[experimental] Cu3.3Fe0.7Bi5S10 (kupčíkite): monoclinic angle β = 108.57 °
[experimental] UO4(H2O)4 (studtite): monoclinic angle β = 93.9 °